{"formula": "Sr(Zn0.33Ta0.67)O3 (hexagonal ordered Ba(Sr0.33Ta0.67)O3 type)", "source": "experimental", "unit cell": "a = 5.664 Å, c = 6.951 Å"}
{"formula": "Co(OH)1.5Cl0.5 (α, CdI2 type)", "source": "experimental", "unit cell": "c = 5.56 Å"}
{"formula": "LaCo4Sb9Sn3 (Im-3, filled skutterudite)", "source": "experimental", "unit cell": "a = 9.102 Å"}
{"formula": "KFe0.75Mg2.25AlSi3O10(OH)2 (powder, biotite)", "source": "experimental", "unit cell": "a = 5.341 Å, b = 9.236 Å, c = 10.315 Å"}
{"formula": "NH4Cl (CsCl type, phase stable -31 to 185 C)", "source": "experimental", "unit cell": "a = 3.866 Å"}
{"formula": "CsCB11H12 (I-43d, powder, β, 423 K)", "source": "experimental", "unit cell": "a = 15.149 Å"}
{"formula": "CuAlO2 (R-3m, CsCl2I type)", "source": "experimental", "unit cell": "a = 2.87 Å, c = 16.98 Å"}
{"formula": "AgAsS2 (smithite)", "source": "experimental", "unit cell": "a = 17.23 Å, b = 7.78 Å, c = 15.19 Å"}
{"formula": "I8Sn24P19.3 (inverse clathrate type I, 298 K)", "source": "experimental", "unit cell": "a = 10.955 Å"}
{"formula": "Si", "source": "experimental", "unit cell": "a = 5.4 Å"}
{"formula": "MnSn(OH)6 (Pn-3m, cubic)", "source": "experimental", "unit cell": "a = 7.88 Å"}
{"formula": "CsNb6Cl12O2 (295 K)", "source": "experimental", "unit cell": "a = 6.807 Å, b = 11.714 Å, c = 12.665 Å"}